Laboratory data

In the laboratory, FeSO4(H2O) (C2/c, at 589 nm, szomolnokite, greatest principal value) shows a refractive index of 1.663.
According to lab measurements, Al2O3 (R-3c, at 589 nm, corundum, natural mineral) has a refractive index of 1.77.
According to lab measurements, Fe (film, at 589 nm, electrolytically deposited) has a refractive index of 2.72.
In the laboratory, Na0.784Ca0.216Al1.216Si2.784O8 (at 589 nm, plagioclase (oligoclase), low temperature modification, least principal value) shows a refractive index of 1.539.
According to lab measurements, LiTaO3 (at 514 nm, in the basal plane, 298 K) has a refractive index of 2.21.
According to lab measurements, InPS4 (at 577 nm, along c) has a refractive index of 2.4518.
In the laboratory, LiNbO3 (at 1e+06 nm, along c) shows a refractive index of 5.06.
According to lab measurements, BeAl2O4 (at 589 nm, chrysoberyl, approximate, natural gem, least principal value) has a refractive index of 1.746.
According to lab measurements, CaFeSi2O6 (at 589 nm, hedenbergite, single value) has a refractive index of 1.73.
In the laboratory, LiNbO3 (at 632.8 nm, congruently melting composition, slightly Li-deficient, in the basal plane, 297.65 K) shows a refractive index of 2.2866.
According to lab measurements, CaAl12O19 (at 589 nm, hexagonal, along c) has a refractive index of 1.752.
According to lab measurements, Ca4(PO4)2O (at 589 nm, hilgenstockite, greatest principal value) has a refractive index of 1.647.
According to lab measurements, LiGaO2 (at 620 nm, orthorhombic, along a) has a refractive index of 1.7617.
According to lab measurements, As32S34Se34 (amorphous, film, at 1550 nm, as-deposited, unexposed, 125 nm thick) has a refractive index of 2.44.
According to lab measurements, CdO has a refractive index of 2.32.
According to lab measurements, CaAl2Si2O8 (at 589 nm, anorthite, high-temperature modification, middle principal value) has a refractive index of 1.5834.
In the laboratory, KAlSi3O8 (at 589 nm, amazonite (triclinic), least principal value) shows a refractive index of 1.52.
According to lab measurements, LiF (at 5000 nm) has a refractive index of 1.3261.
In the laboratory, Mg3Si4O10(OH)2 (at 589 nm, talc, mean index) shows a refractive index of 1.57.
According to lab measurements, Mn(OH)2 (at 589 nm, pyrochroite, in the basal plane, 298 K) has a refractive index of 1.723.
In the laboratory, ZnS (at 625 nm, uniaxial crystal, in the basal plane) shows a refractive index of 2.354.
According to lab measurements, Mg(OH)2 (at 589 nm, brucite, along c) has a refractive index of 1.581.
In the laboratory, SiC (α, in the basal plane, 298 K) shows a refractive index of 2.654.
According to lab measurements, Na0.48Ca0.52Al1.52Si2.48O8 (at 589 nm, plagioclase (labradorite), natural, An52, composition not determined on the same pieces, middle principal value) has a refractive index of 1.5583.
According to lab measurements, H2O (at 25000 nm, ice) has a refractive index of 1.33.
According to lab measurements, Na2HPO4(H2O)12 (at 589 nm, greatest principal value, 298 K) has a refractive index of 1.437.
According to lab measurements, NaAlSi3O8 (at 589 nm, albite, greatest principal value, 298 K) has a refractive index of 1.536.
In the laboratory, CaAl2O4 (P21/c, at 589 nm, monoclinic, stuffed tridymite structure, greatest principal value) shows a refractive index of 1.663.
According to lab measurements, AlO(OH) (at 589 nm, boehmite, middle principal value) has a refractive index of 1.652.
In the laboratory, Mg2UO2(CO3)3(H2O)18 (at 589 nm, bayleyite, middle principal value) shows a refractive index of 1.49.
In the laboratory, Pr2(SO4)3(H2O)8 (monoclinic, single value) shows a refractive index of 1.54.
In the laboratory, ZnSe (zincblende, wavelength within 546-633 nm) shows a refractive index of 2.66.